Experimental results

[measured] NaCl (NaCl type, to CsCl structure, approximate value): transition pressure = 290 kbar